| composition | thermal conductivity [W/(cm K)], experimental |
|---|---|
| Zn (purity at least 99.9%, 100 K) | 1.32 |
| Fe (purity at least 99.9%, 8 K) | 5.8 |
| BN (hexagonal, CVD material, 473 K) | 0.8 |
| Dy (polycrystal, provisional value, 373.2 K) | 0.108 |
| HfO2 (298 K) | 0.016 |
| Bi2Te3 (lattice part, extrapolated to zero electrical conductivity, in the basal plane, 150 K) | 0.0268 |
| BaTiO3 (322.7 K) | 0.0415 |
| GaAs (F-43m, zincblende, 973 K) | 0.1 |